formula, source, magnetic order
"URhAl (P-62m, ZrNiAl type)", experimental, ferromagnetic
"TbIr2Si2 (P4/nmm, CaBe2Ge2 type)", experimental, antiferromagnetic
Pb2FeMoO6 (Fm-3m), experimental, ferrimagnetic
NpCl4, experimental, ferromagnetic
"CrCl3 (R-3, BiI3 type)", experimental, antiferromagnetic
KFeS2, experimental, antiferromagnetic
Nd (0 K), experimental, antiferromagnetic
LaCo13 (amorphous), experimental, ferromagnetic
NdTi2Al20, experimental, antiferromagnetic
"ZnCr2O4 (spinel, collinear commensurate, tetragonally distorted below TN)", experimental, antiferromagnetic
"CrF3 (canted, weak ferromagnet)", experimental, antiferromagnetic
CsMnCl3, experimental, antiferromagnetic
Fe1.67Ge (partially filled B8_2 type), experimental, ferromagnetic
"Eu2Mo2O7 (Fd-3m, pyrochlore)", experimental, ferromagnetic
"GdAsSe (orthorhombic, distorted PbFCl type)", experimental, antiferromagnetic
"Cr2WO6 (P42/mnm, trirutile, 4.2 K)", experimental, antiferromagnetic